ytterbium monosulfide (YbS)
Band gap: 1.0 eV

CdYb2S4
Band gap: 2.5 eV